Laboratory data

Measurements on V3O5 (fit above the metal-insulator transition) yield a Curie-Weiss temperature of -97 K.